The band gap in KSmGeSe₄ amounts to about 2.2 eV.

CeNi₂Ge₂ is a metal ($E_g$ = 0 eV).